Values from experiment

According to lab measurements, Ce3Co11B4 (P6/mmm) has a Curie temperature of 297 K.